Laboratory data

compound, source, density [g/cm³]
"CoAsS (P213, cobaltite)", lab-measured, 6.4
"Pt (rounded value, 298 K)", lab-measured, 22
Sm(NO3)3(H2O)6, lab-measured, 2.4
"As (grey, 298 K)", lab-measured, 5.7
"Y6NiGe2S14 (hexagonal, calculated from X-ray cell)", lab-measured, 4.2
"SiO2 (high cristobalite (cubic), high-temperature form)", lab-measured, 2.2
"NH4HF2 (solid, 298 K)", lab-measured, 1.5
"Co(OH)2 (P-3m1, β, C6 type)", lab-measured, 3.8
TcSi1.750, lab-measured, 6.6
Mg9(SiO4)4(OH)2 (clinohumite), lab-measured, 3.2
"HPbBi(VO4)2(H2O)2 (I4122, pottsite, calculated from X-ray cell)", lab-measured, 7.3
"MnO2 (nsutite (γ-MnO2), calculated from cell; natural, about 6-7% Mn2+ with OH)", lab-measured, 4.9